Reported measurements

CuCN (orthorhombic) | experimental | unit cell a = 12.79 Å, b = 18.14 Å, c = 7.82 Å
MnFe2O4 (Fd-3m, spinel) | experimental | unit cell a = 8.419 Å
As2Te3 (300 K) | experimental | unit cell a = 14.4 Å
ThNiAl (P-62m, Fe2P type, along c) | experimental | unit cell c = 4.055 Å
TeO2 (P41212, paratellurite) | experimental | unit cell a = 4.812 Å, c = 7.616 Å
KHgBr2CN(H2O) | experimental | unit cell a = 4.542 Å, b = 17.381 Å, c = 4.651 Å
Co (P63/mmc, hcp, along c) | experimental | unit cell c = 4.069 Å
CeNH4P4O12 (monoclinic, PrNH4P4O12 type) | experimental | unit cell a = 7.93 Å, b = 12.634 Å, c = 10.699 Å
AlN (film, cubic (c-AlN), strained film on MgO(100), 110 mJ, grown at 750 C) | experimental | unit cell a = 3.935 Å
InGaCoO4 (R-3m, (1,1)-type) | experimental | unit cell a = 3.311 Å
Ir0.287O0.14Ti0.573 (Fd-3m, E9_3) | experimental | unit cell a = 11.62 Å
LaNa(WO4)2 (I41/a, scheelite type) | experimental | unit cell a = 5.34 Å, c = 11.63 Å
KMgF3 (perovskite type) | experimental | unit cell a = 3.973 Å
MnAl (primitive tetragonal) | experimental | unit cell a = 3.92 Å, c = 3.57 Å
DyFe0.75Mo0.25O3 (orthorhombic) | experimental | unit cell a = 5.338 Å, b = 5.606 Å, c = 7.646 Å
Ta3N5 (Ti3O5 type) | experimental | unit cell a = 10.229 Å, b = 3.875 Å, c = 10.229 Å
Pb7S2Br10 (hexagonal) | experimental | unit cell c = 4.33 Å
CdAl4O7 | experimental | unit cell a = 12.67 Å, b = 8.86 Å, c = 5.4 Å
Hf2Zn (I4/mmm, MoSi2 type) | experimental | unit cell a = 3.25 Å, c = 11.21 Å
Ag2S | experimental | unit cell a = 4.2 Å, c = 9.5 Å
Pd3Pb2 (plumbopalladinite) | experimental | unit cell a = 4.465 Å, c = 5.709 Å
BaS (Fm-3m, NaCl type) | experimental | unit cell a = 6.385 Å
YBa3Cu4O9 (oxygen content 9-δ) | experimental | unit cell a = 3.802 Å, b = 3.885 Å, c = 15.256 Å
Nd0.6Sr0.4Mn0.3Co0.7O3 (powder, orthorhombic perovskite, 298 K) | experimental | unit cell a = 5.452 Å, b = 7.668 Å, c = 5.409 Å